In the laboratory, NaCaAlSi2O7 (at 589 nm, sodium melilite, in the basal plane) shows a refractive index of 1.58.